formula & method & refractive index \\
\hline
BeAl2O4 (at 589 nm, chrysoberyl, alexandrite variety, trace Cr, least principal value) & experiment & 1.745 \\
Li(N2H5)SO4 (at 436 nm, along b, 298 K) & experiment & 1.5435 \\
SrSO4 (celestine) & experiment & 1.622 \\
KAl3Si3O10(OH)2 (at 589 nm, muscovite, greatest principal value) & experiment & 1.588 \\
Li2SO4(H2O) (at 587.6 nm, least principal value, 298 K) & experiment & 1.4616 \\
Cu (film, at 1100 nm) & experiment & 0.13 \\
MnSO4(H2O)1 (at 589 nm, szmikite, greatest principal value) & experiment & 1.632 \\
Mg4.2Fe2.8Si8O22(OH)2 (at 589 nm, cummingtonite, monoclinic, middle principal value) & experiment & 1.647 \\
Pb3(CO3)2(OH)2 (powder, pigment average) & experiment & 2.02 \\
Na2CO3 (at 589 nm, least principal value) & experiment & 1.41 \\
SiO2 (amorphous, film, approximate) & experiment & 1.46 \\
ZnS (at 360 nm, hexagonal, 6mm, along c) & experiment & 2.709 \\
MgAl2(SO4)4(H2O)22 (at 589 nm, pickeringite, monoclinic, least principal value) & experiment & 1.476 \\
(NH4)2Ni(SO4)2(H2O)6 (at 589 nm, middle principal value) & experiment & 1.5007 \\
W (film, at 1100 nm) & experiment & 3.13 \\
CuFe4(SO4)6(OH)2(H2O)20 (P-1, at 589 nm, cuprocopiapite, least principal value) & experiment & 1.558 \\